[measured] Fe2(MoO4)3 (orthorhombic, above the phase transition, bulk dilatometric value): linear thermal expansion coefficient = -14.82 10⁻⁶/K